Measured properties

Q: What Grüneisen parameter has been measured for Mo (bcc, from expansion, compressibility and heat capacity, 298 K)?
A: 1.57.